In the laboratory, AlN (packaging-grade ceramic) shows a Young's modulus of 275 GPa. In the laboratory, TiC (cubic) shows a Young's modulus of 400 GPa. In the laboratory, Si3N4 (whisker, along its axis, 298 K) shows a Young's modulus of 385 GPa. According to lab measurements, SiC (average value) has a Young's modulus of 400 GPa. In the laboratory, Au (unannealed, 283 K) shows a Young's modulus of 84.37 GPa. In the laboratory, Pd (fcc) shows a Young's modulus of 107.8 GPa. According to lab measurements, Fe (about 0.5% impurities, 0.07% C) has a Young's modulus of 205.94 GPa. In the laboratory, Al2O3 (implant material) shows a Young's modulus of 350 GPa. In the laboratory, W (bcc, 293 K) shows a Young's modulus of 407 GPa. According to lab measurements, Al2O3 (ruby, Cr-doped laser rod) has a Young's modulus of 352 GPa. In the laboratory, SiO2 (amorphous, microscale structure) shows a Young's modulus of 80 GPa. In the laboratory, Al (polycrystal, worked, 0.5% Fe and 0.4% Cu impurity, 291 K) shows a Young's modulus of 70.5 GPa. According to lab measurements, Mg (polycrystal, commercially pure, extruded rod, 298 K) has a Young's modulus of 46.5 GPa. According to lab measurements, Ta0.975O0.025 (oxygen dissolved in annealed tantalum) has a Young's modulus of 194 GPa. According to lab measurements, Tm (hcp) has a Young's modulus of 73.9 GPa. According to lab measurements, Ti (polycrystal, as cast, 298 K) has a Young's modulus of 108 GPa. In the laboratory, Pb (Fm-3m, fcc) shows a Young's modulus of 15.7 GPa. According to lab measurements, Al2O3 (polycrystal, α, multi-filament fibre, 15-25 um diameter, typical value) has a Young's modulus of 385 GPa. According to lab measurements, Au (polycrystal, fine bonding wire, from stress-strain curve, 298 K) has a Young's modulus of 68.3 GPa. In the laboratory, W (continuous filament) shows a Young's modulus of 407 GPa. In the laboratory, Cu (typical engineering value) shows a Young's modulus of 125 GPa. According to lab measurements, Be (P63/mmc, α (A3), 298 K) has a Young's modulus of 318 GPa. In the laboratory, Fe (minimum over crystal directions, 298 K) shows a Young's modulus of 125 GPa. According to lab measurements, Al2O3 (ceramic, 99.8% pure, zero porosity, 293 K) has a Young's modulus of 375 GPa.